Values from experiment

## C (Fd-3m, film, diamond, polycrystalline diamond coating)
Measured results
Young's modulus: 1000 GPa

## Mg (in tension)
Measured results
Young's modulus: 45 GPa

## C (Fd-3m, diamond)
Measured results
Young's modulus: 1140 GPa

## Ag (unannealed, 258 K)
Measured results
Young's modulus: 76 GPa

## Cu (wire)
Measured results
Young's modulus: 124 GPa

## Cu0.706Zn0.294 (polycrystal, annealed)
Measured results
Young's modulus: 100 GPa

## Al2O3 (ceramic, insulating substrate material)
Measured results
Young's modulus: 310 GPa

## Cu
Measured results
Young's modulus: 132 GPa

## Ni (293 K)
Measured results
Young's modulus: 214 GPa

## SiC (platelet)
Measured results
Young's modulus: 480 GPa

## Fe (99% Fe)
Measured results
Young's modulus: 210 GPa

## Si (polycrystal, polysilicon)
Measured results
Young's modulus: 130 GPa

## TiB2 (polycrystal, approximate, sintered compact, 298 K)
Measured results
Young's modulus: 530 GPa

## Ta (film, 0.1 um thick film)
Measured results
Young's modulus: 140 GPa

## MgAl2O4 (ceramic, spinel, 1073 K)
Measured results
Young's modulus: 227 GPa

## C (Fd-3m, diamond, approximate)
Measured results
Young's modulus: 1050 GPa